Experimental results

Si0.50Ge0.50 (film, 80 Å film on Si(100), fitted, 298 K) | measured | elastic constant C11 144 GPa